compound, source, effective paramagnetic moment [μB]
Fe2C (for Fe), experimental, 5.55
"Cu0.948Mn0.052 (annealed, fit between T0 and 2T0, enhanced by superparamagnetic clustering, for Mn)", experimental, 10
Cs2FeO4 (for Fe), experimental, 2.78
"Cs2CoCl4 (for Co, 77 K)", experimental, 4.54